- TiN (Fm-3m, NaCl structure): melting point (lab-measured) 3220 K
- InAs (F-43m, sphalerite): melting point (lab-measured) 1220 K
- Rb (Im-3m, bcc): melting point (lab-measured) 312 K
- CdCl2 (layer): melting point (lab-measured) 841 K
- K (bcc): melting point (lab-measured) 336 K
- ZnK(PO3)3 (congruent): melting point (lab-measured) 908 K
- Ni2MnGa (B2'): melting point (lab-measured) 1380 K
- Zn3Nd2(NO3)12(H2O)24 (congruent, tetracosahydrate): melting point (lab-measured) 362 K
- H2O (ice, bulk water): melting point (lab-measured) 273 K
- Mo (Im-3m, bcc): melting point (lab-measured) 2900 K
- Ta (bcc): melting point (lab-measured) 3270 K
- RbHSO4: melting point (lab-measured) 479 K
- Am: melting point (lab-measured) 1440 K
- ICl (higher-melting of two polymorphs): melting point (lab-measured) 300 K
- Rh (Fm-3m, fcc): melting point (lab-measured) 2240 K
- ICl (α, monoclinic): melting point (lab-measured) 300 K